Reported measurements

Measurements on Gd2(MoO4)3 (at 632.8 nm, along b) yield a refractive index of 1.8385.

By experiment, one obtains for TlIS (at 589 nm) a refractive index of 2.7.

By experiment, one obtains for K5Nd(SO4)4 (at 589 nm, least principal value) a refractive index of 1.54.

By experiment, one obtains for (NH4)2Cd2(SO4)3 (at 589 nm, langbeinite) a refractive index of 1.606.

Measurements on H2O (at 624 nm, hexagonal ice, in the basal plane, 269.55 K) yield a refractive index of 1.3082.

By experiment, one obtains for KAl3Si3O10(OH)2 (at 589 nm, muscovite, least principal value) a refractive index of 1.556.

Measurements on P2O5 (at 589 nm, orthorhombic, metastable phase, greatest principal value) yield a refractive index of 1.589.

By experiment, one obtains for NaCa3(UO2)(CO3)3(SO4)F(H2O)10 (at 589 nm, schroeckingerite) a refractive index of 1.543.

By experiment, one obtains for FePO4 (Pnma, at 589 nm, heterosite, natural mineral, may contain Mn, middle principal value) a refractive index of 1.89.

Measurements on ZnSe (film, at 663 nm) yield a refractive index of 2.58.

Measurements on CsBr (at 10600 nm) yield a refractive index of 1.663.

By experiment, one obtains for LiF (at 4000 nm) a refractive index of 1.35.

Measurements on NH4HF2 (Pmna, at 589 nm, middle principal value, 293 K) yield a refractive index of 1.39.

Measurements on Mg2Al4Si5O18 (at 589 nm, cordierite, hexagonal, in the basal plane) yield a refractive index of 1.528.

By experiment, one obtains for ZnS (F-43m, at 150 nm, cubic) a refractive index of 1.41.

Measurements on Fe3(AsO4)2(H2O)8 (C2/m, at 589 nm, parasymplesite, greatest principal value) yield a refractive index of 1.705.